composition & method & Vickers hardness [kgf/mm²] \\
\hline
Pt0.852Co0.148 (5 wt% Co) & experiment & 135 \\
TaB2 (hexagonal) & experiment & 2500 \\
Cu5FeS4 (bornite, mean value for natural mineral) & experiment & 103 \\
PtCo (solution-treated, not cold-worked) & experiment & 200 \\
Ni & experiment & 64 \\
SiO2 & experiment & 1100 \\
B4C (ceramic, HV2.5 load) & experiment & 2800 \\
TiN (film, HV0.1, plasma-diffused graded TiN/Ti layer on carbon steel, 1020 °C, Ar:N2 100:9) & experiment & 2200 \\
Gd ((10-10) face, prismatic face) & experiment & 23 \\
Si3N4 (ceramic, HV10 load, 99.8% dense, additively manufactured sintered ceramic) & experiment & 1500 \\
TiRh3 (approximate, 300 K) & experiment & 220 \\
W (once electron-beam remelted, 115 ppm O) & experiment & 235 \\
CoB2 (orthorhombic) & experiment & 2580 \\
C (Fd-3m, diamond) & experiment & 7000 \\
TiN (film) & experiment & 2200 \\
Al2O3 (corundum, polished section, 10 um indent diagonal) & experiment & 2100 \\
FeCoCrNi & experiment & 90 \\
AlN (film, ion-plated coating, 2-8 um thick) & experiment & 1400 \\
Nb & experiment & 80 \\
VC (fcc metal sublattice) & experiment & 2010 \\
TiN (Fm-3m, film, NaCl structure, PACVD at 600 °C, chlorine-containing, 0.05 N load) & experiment & 2140 \\
HfO2 (monoclinic, HV0.05) & experiment & 1100 \\
Ni (Fm-3m, fcc, annealed) & experiment & 64 \\
Co & experiment & 250 \\
Mo2C (hcp, 50 g load) & experiment & 1600 \\
MoS2 (molybdenite, mean of range 16-74, natural mineral) & experiment & 32 \\
AlHf (amorphous, mechanically alloyed powder, hot pressed to full density) & experiment & 1020 \\
NbN (Fm-3m, NaCl type, microhardness) & experiment & 1460 \\
VSi2 (HV 0.10 (0.1 kgf load)) & experiment & 1090 \\
Fe77.5P12.5C10 (amorphous, melt-spun wire, 100-160 um diameter) & experiment & 800 \\
Al2O3 (ceramic, HV1) & experiment & 2300 \\
KB5O8(H2O)4 (10 g load, along b) & experiment & 74 \\